Measured properties

GeTe (lattice part, Bi doped, p-type) by measurement -> thermal conductivity 1.6 W/(m K)
TiC (ceramic, approximate, dense, depends on metal/carbon ratio, 773 K) by measurement -> thermal conductivity 36 W/(m K)